- Bi2Mo3O12 (powder, ordered defect scheelite, Mo(3)-O(7) bond, for Mo-O): bond length (lab-measured) 1.9 Å
- Fe80B20 (amorphous, asymmetric line shape analysis, for Fe-Fe, 298 K): bond length (lab-measured) 2.55 Å
- Pt(NH3)4Pt(NH3)4Br2(HSO4)4 (for Pt-N): bond length (lab-measured) 2.059 Å
- GaPO4 (P3121, low-quartz, two longer of four bonds, for P-O): bond length (lab-measured) 1.527 Å
- CuO (first of two short Cu-O paths, for Cu-O): bond length (lab-measured) 1.96 Å
- Dy (P63/mmc, A3 (hcp), for Dy-Dy, 298 K): bond length (lab-measured) 3.504 Å
- NaNO2 (for Na-N, 435 K): bond length (lab-measured) 2.642 Å
- Co80P20 (amorphous, asymmetric line shape analysis, for Co-P, 298 K): bond length (lab-measured) 2.29 Å
- TaS3 (P21/m, monoclinic, Ta III-S(8), cap, for Ta-S): bond length (lab-measured) 2.589 Å
- Nb2O5 (I4/mmm, M, shortest bond at Nb(2) site, uncertainty 0.09 A, for Nb-O): bond length (lab-measured) 1.63 Å
- SrCu2O2 (I41/amd, for Cu-O): bond length (lab-measured) 1.84 Å
- MnPt (ordered, for Mn-Mn): bond length (lab-measured) 2.831 Å
- ZrO2 (P21/c, monoclinic, average over sevenfold Zr-O shell, for Zr-O): bond length (lab-measured) 2.16 Å
- Rb2Hg(CN)4 (R-3c, α, three of the four bonds, for Hg-C): bond length (lab-measured) 2.191 Å
- CrO2 (rutile type, four of the six M-X bonds, for Cr-O): bond length (lab-measured) 1.911 Å
- Na6B18Se17 (C2/c, average, bridging Se, B12 unit, for B-Se, 293 K): bond length (lab-measured) 1.996 Å
- HfSe3 (P21/m, ZrSe3 type, monoclinic, shortest anion-anion pair, for Se-Se): bond length (lab-measured) 2.333 Å
- MnP4 (P-1, 2L triclinic, average, P atoms with two P neighbours, for P-P): bond length (lab-measured) 2.216 Å
- Ge (Fd-3m, diamond, for Ge-Ge, 0 K): bond length (lab-measured) 2.448 Å
- Be(NH3)0.77C6.1 (stage-3 graphite intercalation compound, in-plane C-C distance, for C-C): bond length (lab-measured) 1.4271 Å
- RbCl (for Rb-Cl): bond length (lab-measured) 3.295 Å
- Bi4PbTe7 (P-3m1, film, GeSb4Te7 type, for Pb-Te): bond length (lab-measured) 3.2 Å
- Y1.12Bi1.88Fe5O12 (Ia-3d, garnet, dodecahedral mixed site average, shorter of two distances, for (Y,Bi)-O): bond length (lab-measured) 2.379 Å
- KCl (Fm-3m, rocksalt, for K-Cl): bond length (lab-measured) 3.138 Å
- Mg2SiO4 (Pnma, forsterite, mean over Mg(1) octahedron, for Mg-O, 803 K): bond length (lab-measured) 2.105 Å
- Co(NH3)6Cl2 (for Co-N): bond length (lab-measured) 2.114 Å
- Pb3Fe2WO9 (ceramic, local cubic model, 6 equal W-O bonds, for W-O, 297 K): bond length (lab-measured) 1.89 Å
- GeAsSe (Pnna, shorter of two distances, for Ge-As): bond length (lab-measured) 2.44 Å
- HgS (F-43m, zinc blende, for Hg-S): bond length (lab-measured) 2.543 Å
- Fe (Im-3m, α, bcc, for Fe-Fe): bond length (lab-measured) 2.4778 Å
- (NH4)2MoOBr5 (bond trans to the multiply bonded O or N, for Mo-Br): bond length (lab-measured) 2.83 Å
- Ne (Fm-3m, fcc, extrapolated to 0 K, for Ne-Ne, 0 K): bond length (lab-measured) 3.13 Å